composition	unit cell (measured)
GdCr3S6 (orthorhombic)	a = 12.81 Å
LiGaGe2O6 (pyroxene)	a = 9.79 Å, b = 8.706 Å, c = 5.347 Å
TiC0.59 (Fm-3m, B1, disordered)	a = 4.319 Å
PuI3 (PuBr3 type)	c = 9.92 Å
Mg(H2O)6TiF6 (J6_1 type)	a = 9.79 Å, c = 9.87 Å
Sr(OH)I (PbCl2 type (C23))	a = 7.724 Å, b = 4.245 Å, c = 10.729 Å
NaBi (NaBi type)	a = 3.47 Å, c = 4.81 Å
PbFe2(AsO4)2(OH)2 (carminite)	a = 16.595 Å, b = 7.58 Å, c = 12.295 Å
PbBi2S4 (galenobismutite)	a = 11.802 Å, b = 14.569 Å, c = 4.076 Å
Li2.75Tl3.25(H2O)2Al6Si6O24 (P63, cancrinite type)	a = 12.442 Å, c = 4.988 Å
CeHg2 (P6/mmm, AlB2 type)	a = 4.946 Å, c = 3.545 Å
Fe2Al5 (orthorhombic)	a = 7.652 Å, b = 6.463 Å, c = 4.229 Å
YBa2Cu2.75Ni0.25O7 (slightly oxygen deficient)	a = 3.819 Å, b = 3.886 Å, c = 11.657 Å
Cu1.97S (djurleite)	a = 26.896 Å, b = 15.745 Å, c = 13.565 Å
CuPb5(SeO3)4Cl4 (sarrabusite, monoclinic)	a = 24.917 Å, b = 5.506 Å
SbNbO4 (Pn2_1a setting)	a = 5.561 Å, b = 11.808 Å, c = 4.932 Å
MoTe2 (P63/mmc, C7)	a = 3.51 Å, c = 14 Å
CoS2 (Pa-3, pyrite)	a = 5.523 Å
MnCr2O4 (Fd-3m, cubic spinel, 298 K)	a = 8.437 Å
YSi2 (orthorhombic)	a = 4.05 Å, b = 3.95 Å, c = 13.4 Å
Mo3Si (cP8)	a = 4.89 Å
ErAlO3 (P63/mmc, (1,0)-type)	a = 3.66 Å, c = 10.5 Å
CuCr2Se3Cl	a = 10.377 Å
Pu5Pt3 (P63/mcm, Mn5Si3 type)	a = 8.49 Å, c = 6.084 Å